[experimental] Nd2(SO4)3(H2O)8 (298 K): unit cell = b = 6.8 Å